| Material | Bandgap (eV) |
|---|---|
| GaP0.5As0.5 | 2.03 |
| GaLa3 | 0 |
| gadolinium gallium garnet (Gd3Ga5O12) | 5.7 |
| TlGaSnSe4 | 1.95 |